Laboratory data

According to lab measurements, Fe3C (cementite) has a unit cell of a = 4.515 Å, b = 5.077 Å, c = 6.726 Å.